Values from experiment

| formula | elastic constant C12 [GPa], measured |
|---|---|
| MnO (298 K) | 120 |
| MgO | 96 |
| SrO (160 K) | 42 |
| Al68.7Pd21.7Mn9.6 (quasicrystal) | 86 |
| NaCl (Fm-3m, halite) | 13 |
| InSb (cubic, 298 K) | 37 |
| CuZn (adiabatic, 298 K) | 110 |
| Ca3Cr2Si3O12 (uvarovite, garnet, 298 K) | 91 |
| Te | 9.1 |
| Y (P63/mmc, hcp, 400 K) | 28 |
| Ag (extrapolated to 0 K, 0 K) | 97 |
| CaO (1200 K) | 59 |